Laboratory data

According to lab measurements, NbSe2 has a superconducting temperature of 7 K. According to lab measurements, Ca5C60 (simple cubic, composition approximate, x about 5) has a superconducting temperature of 8.4 K. According to lab measurements, Nb0.75Zr0.25 has a superconducting temperature of 11 K. In the laboratory, BrMo6Se7 (hP15 (Mo6PbS8 type)) shows a superconducting temperature of 7.1 K. According to lab measurements, Nb3Ge0.9Si0.1 (highest reported) has a superconducting temperature of 20.3 K. According to lab measurements, U0.9807Th0.0193Be13 (zero field, upper of two transitions) has a superconducting temperature of 0.476 K. In the laboratory, Mg70Zn30 (amorphous, liquid-quenched) shows a superconducting temperature of 0.1 K. In the laboratory, Nb0.75Ti0.15Zr0.10 shows a superconducting temperature of 9.7 K. In the laboratory, Hg0.7Tl0.3Ba2Ca2Cu3O8.44 (ceramic, Hg-1223, tetragonal, sintered in air, Hg-1223 dominant phase) shows a superconducting temperature of 122 K. In the laboratory, VRe3 shows a superconducting temperature of 6.26 K. In the laboratory, Bi3Zn shows a superconducting temperature of 0.9 K. In the laboratory, La (α (double hcp)) shows a superconducting temperature of 4.9 K. In the laboratory, Mo6S8 (Chevrel phase, rhombohedral) shows a superconducting temperature of 1.8 K. In the laboratory, Cd (EPT-76 temperature scale) shows a superconducting temperature of 0.519 K. In the laboratory, CePt3Si (P4mm, polycrystal, tetragonal P4mm, CePt3B type, approximate) shows a superconducting temperature of 0.75 K. According to lab measurements, Hg (β) has a superconducting temperature of 3.95 K. In the laboratory, LaRhSi3 (I4mm, BaNiSn3 type) shows a superconducting temperature of 2.3 K. In the laboratory, Re3V (D8_b) shows a superconducting temperature of 6.26 K. According to lab measurements, U6Ni has a superconducting temperature of 0.41 K. According to lab measurements, Y0.9Ti0.1C1.45 (A2C3 structure, cubic) has a superconducting temperature of 14.2 K. In the laboratory, Ca0.8La0.2FeAsH (20% La on Ca site, some O may replace H) shows a superconducting temperature of 47 K. According to lab measurements, LuBa2Cu3O7 (zero resistance) has a superconducting temperature of 88.2 K. According to lab measurements, UPd2Al3 (P6/mmm) has a superconducting temperature of 1.5 K. According to lab measurements, RhCr3 (Pm-3n, A15) has a superconducting temperature of 0.073 K. According to lab measurements, Tc (P63/mmc, A3) has a superconducting temperature of 7.8 K. According to lab measurements, Y1.2Mo6Se8 (Chevrel) has a superconducting temperature of 6.2 K. According to lab measurements, Mo3Ge (Pm-3n, film, A15, as-deposited, sputtered) has a superconducting temperature of 1.76 K. In the laboratory, Ti0.5V0.5 (bcc, arc melted, annealed near melting point) shows a superconducting temperature of 6.7 K. According to lab measurements, LaO0.54F0.46BiS2 has a superconducting temperature of 3.1 K. According to lab measurements, Cr (film, approximate, thin film; bulk not superconducting) has a superconducting temperature of 1.5 K. In the laboratory, Ba2LuCu3O7 (one rounded value for the whole rare-earth series) shows a superconducting temperature of 90 K. In the laboratory, LiTi2O4 (Fd-3m, spinel) shows a superconducting temperature of 13.7 K.